## CdS2 (Pa-3, pyrite)
Experimental results
unit cell: a = 6.303 Å

## PmF3 (P-3c1, LaF3 type)
Experimental results
unit cell: a = 6.97 Å, c = 7.188 Å

## LaAgMg (P-62m, ZrNiAl type)
Experimental results
unit cell: c = 4.374 Å

## Pb4FeSb6S14 (jamesonite, monoclinic, short axis is c)
Experimental results
unit cell: a = 15.75 Å, b = 19.125 Å, c = 4.03 Å

## VN (face centred cubic)
Experimental results
unit cell: a = 4.139 Å

## YB17.6Si4.6 (R-3m, nominal formula; later refined as containing carbon)
Experimental results
unit cell: a = 10.084 Å, c = 16.471 Å

## SiO2 (OP tridymite, high-temperature phase, listed with 155 C)
Experimental results
unit cell: a = 26.171 Å, b = 4.99 Å, c = 8.2 Å

## Na2SO3 (P-3)
Experimental results
unit cell: a = 5.441 Å, c = 6.133 Å

## WO3 (monoclinic, 298 K)
Experimental results
unit cell: a = 7.3 Å, b = 7.53 Å, c = 7.68 Å

## NbSn2 (orthorhombic)
Experimental results
unit cell: c = 19.152 Å

## LaC2 (I4/mmm, CaC2 type)
Experimental results
unit cell: a = 3.94 Å, c = 6.572 Å

## Ca0.92Na0.04Y0.02Ti0.66Al0.29Fe0.02Mg0.02SiO5 (titanite, natural, annealed at 1000 C, 298 K)
Experimental results
unit cell: a = 7.033 Å, b = 8.675 Å, c = 6.53 Å

## NH4ClO4 (orthorhombic)
Experimental results
unit cell: a = 9.2 Å, b = 5.82 Å, c = 7.45 Å

## GdCo3 (R-3m, powder, PuNi3 type)
Experimental results
unit cell: a = 5.031 Å, c = 24.5 Å

## Ti3AuH (Pm-3n, Cr3Si type)
Experimental results
unit cell: a = 5.15 Å

## K10InNbAs6 (monoclinic)
Experimental results
unit cell: a = 9.107 Å, b = 8.288 Å, c = 15.139 Å